Experimental results

By experiment, one obtains for SiC (F-43m, polycrystal, 3C, coated-particle layer deposited at 1500 C, 298 K) a nanoindentation hardness of 36 GPa.
Measurements on C (amorphous, film, diamond-like carbon, sputtered at 500 C, 200 W, on Al) yield a nanoindentation hardness of 21 GPa.
Measurements on AlCrTaTiZrN5 (Fm-3m, film, NaCl type fcc, deposited at -150 V bias) yield a nanoindentation hardness of 36 GPa.
By experiment, one obtains for Cr0.49Mo0.51N (film, magnetron sputtered, before sulfurizing, 298 K) a nanoindentation hardness of 28 GPa.
Measurements on TiNi (unimplanted, at 50 nm depth) yield a nanoindentation hardness of 2.7 GPa.
By experiment, one obtains for TiN (film, industrial coating on Al2O3+TiC ceramic) a nanoindentation hardness of 24 GPa.
Measurements on Ni3Sn4 yield a nanoindentation hardness of 5.8 GPa.
By experiment, one obtains for Ti3Al0.8Sn0.2C2 (polycrystal, within single grains, limiting value at large depth) a nanoindentation hardness of 10 GPa.
Measurements on Cr0.88Al0.12N (Fm-3m, film, B1 NaCl type, sputtered 600 nm film on Si(100), nanocrystalline) yield a nanoindentation hardness of 22 GPa.
Measurements on ZrN (50 mN load) yield a nanoindentation hardness of 24 GPa.
Measurements on Cr0.68Ti0.19Al0.13N (film) yield a nanoindentation hardness of 32 GPa.
By experiment, one obtains for W (film) a nanoindentation hardness of 7 GPa.
By experiment, one obtains for PbTe (Fm-3m, polycrystal, rock-salt, n-type, halogen-doped, hot-pressed, 298 K) a nanoindentation hardness of 0.6 GPa.
Measurements on C (amorphous, film, cathodic arc carbon, over 50% sp3, highest value with pulsed bias, 298 K) yield a nanoindentation hardness of 45 GPa.
By experiment, one obtains for Si3N4 (amorphous) a nanoindentation hardness of 19 GPa.
Measurements on W (approximate value) yield a nanoindentation hardness of 6.6 GPa.
By experiment, one obtains for Fe3O4 ((100) face, magnetite) a nanoindentation hardness of 10 GPa.
Measurements on Cu3Sn (intermetallic grain in 78Bi-14Cu-8Sn solder) yield a nanoindentation hardness of 4.6 GPa.
By experiment, one obtains for Au (film, electrodeposit from cyanide bath, about 300 nm grains, fine pores, 298 K) a nanoindentation hardness of 1 GPa.
Measurements on Ca10(PO4)6(OH)2 (P63/m, film, hydroxyapatite, RF-sputtered (002)-textured coating, Ca/P 1.75-1.79, on Ti blasted with 250-320 um grit, 2 mN load) yield a nanoindentation hardness of 12 GPa.
By experiment, one obtains for Si (film, undoped polycrystalline LPCVD film, 50 nm indentation depth) a nanoindentation hardness of 12 GPa.
By experiment, one obtains for Al12Mg17 (β, β precipitate in AZ61 alloy, 4 mN load) a nanoindentation hardness of 4.3 GPa.
By experiment, one obtains for Ta2O5 (film, e-beam deposited on Co-Cr substrate) a nanoindentation hardness of 4.7 GPa.
Measurements on C (amorphous, film, diamond-like carbon, PLD film at 10 J/cm2, about 64% sp3) yield a nanoindentation hardness of 7.7 GPa.
Measurements on Bi2Se3 (R-3m, film, rhombohedral, 360 nm polycrystalline (001)-oriented film on sapphire, 298 K) yield a nanoindentation hardness of 2.1 GPa.
Measurements on AlN (film, c-axis oriented sputtered film) yield a nanoindentation hardness of 11 GPa.
By experiment, one obtains for AlN (P63mc, wurtzite) a nanoindentation hardness of 18 GPa.
Measurements on Si ((111) face, 100 uN load, about 7 nm depth) yield a nanoindentation hardness of 12 GPa.
By experiment, one obtains for Ti3SiC2 (film, cold-sprayed coating) a nanoindentation hardness of 7.9 GPa.
By experiment, one obtains for Al2O3 (amorphous, film, barrier-type anodic film, 490 nm thick, on Al) a nanoindentation hardness of 7 GPa.
Measurements on Ta2O5 (amorphous, film, anodic oxide film, 408 nm thick, 55 nm indentation depth) yield a nanoindentation hardness of 5.3 GPa.
Measurements on W0.95Re0.05 (polycrystal, unimplanted, 200-300 nm depth) yield a nanoindentation hardness of 6.4 GPa.